Experimental results

Measurements on Y2Fe14B yield a saturation magnetisation of 1.38 T. Measurements on NiFe2O4 (polycrystal, 298 K) yield a saturation magnetisation of 0.3027 T. By experiment, one obtains for Fe (carbonyl iron) a saturation magnetisation of 2.2 T. By experiment, one obtains for MgFe2O4 (magnesioferrite, 0 K) a saturation magnetisation of 0.176 T.